Au (at 633 nm) by measurement -> extinction coefficient 3.05
Ag (at 600 nm, 298 K) by measurement -> extinction coefficient 3.9981
Ag (at 316 nm) by measurement -> extinction coefficient 0.427
Re (at 472 nm, bulk) by measurement -> extinction coefficient 3.02
Cr (at 775 nm) by measurement -> extinction coefficient 4.32
Sb (at 431 nm, bulk metal) by measurement -> extinction coefficient 3.13
Al (at 1549.8 nm) by measurement -> extinction coefficient 15.955
Au (at 633 nm) by measurement -> extinction coefficient 3.0901
As28Se72 (amorphous, film, at 632.8 nm, before light exposure) by measurement -> extinction coefficient 0.039
Al (film, at 400 nm, evaporated in ultrahigh vacuum, unoxidized, composite data, 298 K) by measurement -> extinction coefficient 4.86
Fe (at 4762 nm) by measurement -> extinction coefficient 15.5
SiO0.86N0.24 (film, at 248 nm) by measurement -> extinction coefficient 0.4558
Pb (at 589 nm, bulk metal) by measurement -> extinction coefficient 3.48
Si (amorphous, at 826.6 nm, sensitive to preparation and hydrogen content) by measurement -> extinction coefficient 0.08
CdTe (at 488 nm, 298 K) by measurement -> extinction coefficient 0.5
CsK2Sb (at 405 nm) by measurement -> extinction coefficient 2.06